Laboratory data

Experiment gives AlO(OH) (diaspore, 298 K) a formation enthalpy of -992.3 kJ/mol. Experiments find that MgSO4(H2O) (kieserite, 298 K) has a formation enthalpy of -1602.1 kJ/mol. Experiments find that ThS2 (orthorhombic) has a formation enthalpy of -627 kJ/mol. Experiments find that Tc2O7 has a formation enthalpy of -1114 kJ/mol.